| Crystal | Band gap (eV) |
|---|---|
| Cu2Ga4Te7 | 1.04 |
| copper gallium ditelluride (CuGaTe2) | 1.23 |